Experimental results

BaH2 by measurement -> density 4.15 g/cm³
BaCl2 (298 K) by measurement -> density 3.9 g/cm³
BeO (ceramic, semi-sintered, 3-7% porosity listed) by measurement -> density 3 g/cm³
P (violet, crystal or theoretical maximum density) by measurement -> density 2.36 g/cm³
P2O5 (amorphous) by measurement -> density 2.387 g/cm³
U (bcc, 1078 K) by measurement -> density 18.06 g/cm³
Hf3P2 by measurement -> density 11.1 g/cm³
Ca2FeAl2Si3O12(OH) (epidote) by measurement -> density 3.4 g/cm³
CdS (hexagonal, theoretical density) by measurement -> density 4.82 g/cm³
ThB2O5 (C2/m, monoclinic, calculated from lattice constants) by measurement -> density 5.502 g/cm³
Ag2Te (P21/c, hessite) by measurement -> density 8.4 g/cm³
Ca1.7Mg0.3SiO4 (bredigite) by measurement -> density 3.29 g/cm³